Reported measurements

When SnS (film, indirect, p-type, optical transmission) is measured, the optical gap is 1.3 eV.
When Si0.9H0.1 (amorphous, film, a-Si:H, about 10 at.% H, deposited at 300 C) is measured, the optical gap is 1.75 eV.
When InAs0.23Sb0.77 (film, approximate, infrared absorption) is measured, the optical gap is 0.1 eV.
When ZrSe3 (ZrSe3 type, indirect exciton gap, optical absorption) is measured, the optical gap is 1.53 eV.
Researchers measured SnS (film, approximate value) and found that its optical gap is 1.3 eV.
When CuFeS2 (I-42d, chalcopyrite, optical absorption edge) is measured, the optical gap is 0.5 eV.
When Si0.68Ge0.32 (amorphous, film, hydrogenated alloy) is measured, the optical gap is 1.52 eV.
When ZnO (film, direct, undoped, grown in O2, vacuum annealed, Tauc plot) is measured, the optical gap is 3.32 eV.